Laboratory data

[lab-measured] Co (in the basal plane, 298 K): linear thermal expansion coefficient = 12.8 10⁻⁶/K
[lab-measured] RbHSO4 (along b, 200 K): linear thermal expansion coefficient = 50 10⁻⁶/K
[lab-measured] V2O5 (orthorhombic, along c, 298 to 873 K): linear thermal expansion coefficient = 8 10⁻⁶/K
[lab-measured] ScB2 (along a, 303 to 1373 K): linear thermal expansion coefficient = 4.4 10⁻⁶/K
[lab-measured] LiAlSiO4 (ceramic, β-eucryptite, sample Li4, 298 to 473 K): linear thermal expansion coefficient = -3.96 10⁻⁶/K
[lab-measured] ZnS (multispectral grade, 300 K): linear thermal expansion coefficient = 7 10⁻⁶/K
[lab-measured] GaAs (300 K): linear thermal expansion coefficient = 5.5 10⁻⁶/K
[lab-measured] TaN (along a, 93 to 300 K): linear thermal expansion coefficient = 2.95 10⁻⁶/K
[lab-measured] Pu (δ', body-centered tetragonal, 725 to 753 K): linear thermal expansion coefficient = -65.6 10⁻⁶/K
[lab-measured] Si3N4 (ceramic, pressureless sintered, 298 to 1273 K): linear thermal expansion coefficient = 3.4 10⁻⁶/K
[lab-measured] AlN (298 to 1623 K): linear thermal expansion coefficient = 6.09 10⁻⁶/K
[lab-measured] PrB4 (300 to 1300 K): linear thermal expansion coefficient = 5 10⁻⁶/K
[lab-measured] Si3N4 (amorphous, film, stoichiometric film): linear thermal expansion coefficient = 2.3 10⁻⁶/K
[lab-measured] W (polycrystal, 2495 K): linear thermal expansion coefficient = 7.451 10⁻⁶/K
[lab-measured] CaCO3 (R-3c, calcite, along a, 313 K): linear thermal expansion coefficient = -6 10⁻⁶/K
[lab-measured] MoSi2 (293 to 1343 K): linear thermal expansion coefficient = 8.4 10⁻⁶/K
[lab-measured] K0.835Na0.165AlSi3O8 (microcline, along c, 1273 K): linear thermal expansion coefficient = 1.3 10⁻⁶/K
[lab-measured] ZrO2 (monoclinic, along b): linear thermal expansion coefficient = 2.16 10⁻⁶/K
[lab-measured] Fe (electrolytic iron, mean from 0 C, 273 to 373 K): linear thermal expansion coefficient = 12 10⁻⁶/K
[lab-measured] NaClO3 (cubic): linear thermal expansion coefficient = 43 10⁻⁶/K
[lab-measured] UO2 (particle size 15-20 um, on heating, 1073 to 1533 K): linear thermal expansion coefficient = 12.9 10⁻⁶/K
[lab-measured] SiC (F-43m, polycrystal, beta, CVD, 298 K): linear thermal expansion coefficient = 2.4 10⁻⁶/K
[lab-measured] Mg (commercially pure, approximate, 293 to 373 K): linear thermal expansion coefficient = 27 10⁻⁶/K
[lab-measured] NH4NO3 (V, along c, 83 K): linear thermal expansion coefficient = 8 10⁻⁶/K
[lab-measured] Al6Si2O13 (film, mullite, standalone plasma-sprayed coating): linear thermal expansion coefficient = 5.8 10⁻⁶/K
[lab-measured] (ZrO2)0.98(Y2O3)0.02 (P42/nmc, tetragonal, along c, 298 to 1073 K): linear thermal expansion coefficient = 13.03 10⁻⁶/K
[lab-measured] C (polycrystal, graphite, 273 to 373 K): linear thermal expansion coefficient = 8.8 10⁻⁶/K
[lab-measured] W (873 to 1673 K): linear thermal expansion coefficient = 6 10⁻⁶/K
[lab-measured] BeO (ceramic, 99.5% pure substrate): linear thermal expansion coefficient = 7.5 10⁻⁶/K
[lab-measured] InN (P63mc, wurtzite, along a, 560 K): linear thermal expansion coefficient = 5.7 10⁻⁶/K
[lab-measured] Co (approximate, 298 to 623 K): linear thermal expansion coefficient = 14 10⁻⁶/K
[lab-measured] LiSrAlF6 (Cr- or Ce-doped laser crystal, along a): linear thermal expansion coefficient = 19 10⁻⁶/K